Researchers measured UO2 (ceramic, depleted uranium) and found that its Young's modulus is 192 GPa. Researchers measured C (monolayer, graphene, suspended doubly clamped strip, in the basal plane) and found that its Young's modulus is 800 GPa. When Ni (typical value, 298 K) is measured, the Young's modulus is 207 GPa. Researchers measured Cu (deoxidised commercial copper, 298 K) and found that its Young's modulus is 110 GPa. Researchers measured Zr2Be17 (266 K) and found that its Young's modulus is 310 GPa. Researchers measured Pt0.826Rh0.174 (10 wt% Rh, 1373 K) and found that its Young's modulus is 165 GPa. When Mo (Hill average from single-crystal stiffnesses, 180 K) is measured, the Young's modulus is 324 GPa. Researchers measured SiC (ceramic, hot-pressed armor grade SiC-N, mixed 6H, 15R, 3C polytypes) and found that its Young's modulus is 452 GPa. When Al2O3 (ceramic, 99.9% pure, MgO-doped, <0.1% porosity) is measured, the Young's modulus is 380 GPa. When VC (Fm-3m, B1) is measured, the Young's modulus is 422 GPa. When Zn (polycrystal, ordinary purity, annealed, 298 K) is measured, the Young's modulus is 95 GPa. Researchers measured Al (298 K) and found that its Young's modulus is 69 GPa. When Cu (Fm-3m, fcc, 293 K) is measured, the Young's modulus is 110 GPa. Researchers measured Mg80Y10Cu10 (amorphous, metallic glass ribbon) and found that its Young's modulus is 46 GPa. When Fe0.65Ni0.35 (magnetically saturated, H = 57.1 kA/m, 298 K) is measured, the Young's modulus is 153 GPa. When Ni0.802P0.198 (amorphous, film, electroless plated, at 50 nm indentation depth, 298 K) is measured, the Young's modulus is 130 GPa. When SiO2 (amorphous, vitreous silica, under 100 ppm water, 298 K) is measured, the Young's modulus is 73 GPa. Researchers measured SiO2 (alpha quartz) and found that its Young's modulus is 96 GPa. Researchers measured ZrB2 (ceramic, 99.8% dense, 298 K) and found that its Young's modulus is 489 GPa. When Ge (along [011], 300 K) is measured, the Young's modulus is 137 GPa. When Al2O3 (ceramic, 99.5% alumina, >99% dense, unannealed baseline) is measured, the Young's modulus is 367 GPa. Researchers measured PbTe (polycrystal, cubic, isotropic average from single-crystal data, 293 K) and found that its Young's modulus is 56 GPa. When Cu (polycrystal, drawn wire) is measured, the Young's modulus is 123 GPa. Researchers measured Mn (α) and found that its Young's modulus is 198 GPa. When BN (ceramic, α, hot-pressed, along perpendicular to hot-pressing direction, 298 K) is measured, the Young's modulus is 34 GPa. Researchers measured SiC (whisker, along fibre axis) and found that its Young's modulus is 481 GPa. When ErPdSb (polycrystal, half-Heusler) is measured, the Young's modulus is 123 GPa. When Ni is measured, the Young's modulus is 197 GPa. Researchers measured Cu (polycrystal, nanocrystalline, grain size 59 nm) and found that its Young's modulus is 100 GPa. Researchers measured Al72Pd19.5Mn8.5 (quasicrystal) and found that its Young's modulus is 181 GPa. When Pt (approximate, depends on sample preparation) is measured, the Young's modulus is 167 GPa. When Ta2O5 (amorphous, film, anodic oxide film, 408 nm thick, 55 nm indentation depth) is measured, the Young's modulus is 140 GPa.